[experimental] Eu2O3 (Ia-3, D5_3 (bixbyite type)): unit cell = a = 10.84 Å
[experimental] NiSb2O6 (P42/mnm, trirutile): unit cell = a = 4.63 Å, c = 9.18 Å
[experimental] LuFeCoO4 (R-3m, (1,1)-type): unit cell = c = 25.27 Å
[experimental] HfSi2 (rhombic): unit cell = a = 3.677 Å, b = 14.55 Å, c = 3.649 Å
[experimental] Ag3AsS3 (R3c, 298 K): unit cell = a = 10.8 Å, c = 8.69 Å
[experimental] Zr2TlC (MAX phase): unit cell = a = 3.36 Å, c = 14.78 Å
[experimental] TiBe2 (Fd-3m, cubic Laves phase): unit cell = a = 6.454 Å
[experimental] CaMgSi2O6 (diopside, 298 K): unit cell = a = 9.75 Å, b = 8.92 Å, c = 5.25 Å
[experimental] ZnGa2Se4 (I-4, defect chalcopyrite, structure assignment uncertain, 298 K): unit cell = a = 5.496 Å, c = 10.99 Å
[experimental] AgFe2S3 (sternbergite): unit cell = a = 6.62 Å, b = 11.66 Å
[experimental] NH4LiSO4 (II, 298 K): unit cell = a = 5.28 Å, b = 9.14 Å, c = 8.786 Å
[experimental] Ca5Si6O17(H2O)5 (tobermorite): unit cell = a = 11.3 Å, b = 7.33 Å, c = 22.6 Å
[experimental] Al70Cr19Si11 (P63/mmc, μ, μ-Al4Mn type): unit cell = a = 20.1 Å, c = 24.7 Å
[experimental] ((NH3)3Co(OH)2(CO3)Co(NH3)3)SO4(H2O)5: unit cell = a = 6.691 Å, b = 11.285 Å, c = 11.825 Å
[experimental] CdInSe2 (tetragonal): unit cell = a = 12.125 Å, c = 7.14 Å
[experimental] La(Mn0.5Ru0.5)O3 (perovskite): unit cell = a = 7.84 Å
[experimental] H2Se (cubic, CO2 type, 103 K): unit cell = a = 6.02 Å
[experimental] As (ε, black P type, phase stable above 448 C): unit cell = a = 3.62 Å, b = 10.85 Å, c = 4.48 Å
[experimental] InAlCoO4 (R-3m, (1,1)-type): unit cell = c = 25.56 Å
[experimental] Cs2HgSn3S8 (orthorhombic): unit cell = a = 7.667 Å, b = 12.341 Å, c = 17.901 Å
[experimental] Se (film, simple cubic): unit cell = a = 2.97 Å
[experimental] Cd (P63/mmc, hcp, 298 K): unit cell = a = 2.98 Å, c = 5.62 Å
[experimental] BaFe12O19 (magnetoplumbite, M-type): unit cell = a = 5.88 Å, c = 23.2 Å
[experimental] (NH4)2OsBr6 (Fm-3m, cubic): unit cell = a = 10.398 Å